composition	band gap (measured) [eV]
CrSi2 (hexagonal, electrical measurements vs temperature)	0.3
Hg6Sb4InBr7 (cubic)	1.63